Laboratory data

When Al2O3 (corundum, 99% Al2O3) is measured, the Young's modulus is 440 GPa.
When Au (298 K) is measured, the Young's modulus is 83.36 GPa.
When C (Fd-3m, film, diamond, CVD, (220) texture) is measured, the Young's modulus is 1136 GPa.
Researchers measured Al2O3 and found that its Young's modulus is 460 GPa.
When V is measured, the Young's modulus is 137.9 GPa.
When H2O (ice, length normal to freezing surface, along c, 247 K) is measured, the Young's modulus is 9.51 GPa.
When SiO2 (amorphous, fused silica, 350 K) is measured, the Young's modulus is 66 GPa.
When SiC (film, 0.2 mm coating on graphite, from coated and uncoated beam moduli) is measured, the Young's modulus is 336 GPa.
Researchers measured TiN (film, cubic, epitaxial (001) film on MgO, derived from measured stiffnesses, along [110]) and found that its Young's modulus is 446 GPa.
When Al2O3 (ceramic, sintered, approximate typical value, density 3.8 g/cm3) is measured, the Young's modulus is 350 GPa.
Researchers measured Mg (99.8% pure, 293 K) and found that its Young's modulus is 44.7 GPa.
When BN (F-43m, cubic, isotropic aggregate average from single-crystal elastic constants, 298 K) is measured, the Young's modulus is 909.05 GPa.
When Fe82B18 (amorphous, in 100 Oe field, stress relieved at 620 K, 400 K) is measured, the Young's modulus is 150 GPa.
When B4C (ceramic, hot-pressed) is measured, the Young's modulus is 456 GPa.
When Mg (P63/mmc, hcp) is measured, the Young's modulus is 44.8 GPa.
When Al2O3 (bulk material, not whisker) is measured, the Young's modulus is 390 GPa.
When Fe0.512Ni0.488 (polycrystal, maximum over directions in textured polycrystal, 298 K) is measured, the Young's modulus is 132 GPa.
When GaAs (derived from single-crystal elastic constants, along [111]) is measured, the Young's modulus is 141.2 GPa.
Researchers measured NiAl (293 K) and found that its Young's modulus is 184 GPa.
When Pt0.9Ir0.1 is measured, the Young's modulus is 210 GPa.
When SiO2 (amorphous, F-doped, low OH) is measured, the Young's modulus is 69 GPa.
Researchers measured Y3Sc2Ga3O12 (Ia-3d, garnet, Nd,Cr-doped laser crystal) and found that its Young's modulus is 218 GPa.
When Si3N4 (ceramic, hot-pressed) is measured, the Young's modulus is 320 GPa.
When Mg (representative value) is measured, the Young's modulus is 42.1 GPa.